Measured properties

## HIO3 (derived from heat of reaction with aqueous N2H4, 298 K)
Experimental results
formation enthalpy: -55.4 kcal/mol